Laboratory data

composition, source, magnetic anisotropy constant [MJ/m³]
"BaFe12O19 (P63/mmc, magnetoplumbite)", measured, 0.32
Co (hcp), measured, 0.5
"Ni (furnace cooled, 298 K)", measured, -0.0056
"GdCo4B (K1, 78 K)", measured, 0.33
"BaFe12O19 (P63/mmc, magnetoplumbite, uniaxial Ku, easy axis c, rounded value for hexagonal ferrites)", measured, 0.3
Fe3C (298 K), measured, 0.45
"MnAl (P4/mmm, film, L1_0, uniaxial Ku, 10-130 nm film on TiN underlayer)", measured, 1
Ni0.8Fe0.2 (298 K), measured, -0.0003
"Fe3O4 (K1, 298 K)", measured, -0.012
"Ni50.5Mn29.4Ga20.1 (7M martensite, uniaxial Ku)", measured, 0.17
TbFeO3, measured, 0.011
"Er (uniaxial, 4.2 K)", measured, 12
"Eu1.0Tm2.0Ga0.6Fe4.4O12 (film, garnet, uniaxial anisotropy of bubble film)", measured, 0.007
"Mg0.75Mn0.53Fe1.71O3.96 (Fd-3m, spinel, K1, 198 K)", measured, -0.01
"Fe0.6Ni0.4 (P4/mmm, film, L1_0, uniaxial Ku, perpendicular, shape anisotropy corrected, partially ordered epitaxial film)", measured, 0.93
"Ni (Im-3m, film, bcc, grown on GaAs(100), thickness up to 3.5 nm)", measured, 0.04
"NiFe2O4 (cubic ferrite, 293 K)", measured, -0.006
CrO2 (tetragonal), measured, 0.037
"Y3Fe5O12 (garnet, K1, 77 K)", measured, -0.0022
"Y2Co14B (K1, 4.2 K)", measured, -1.2
"Ni (K1, 293 K)", measured, -0.0048
"Mn0.61Zn0.35Fe2.04O4 (Fd-3m, spinel, 400 K)", measured, 0.00014
"Yb3Fe5O12 (garnet, 250 K)", measured, -0.00075
"Ni0.879Cu0.121 (K1, 298 K)", measured, -0.0023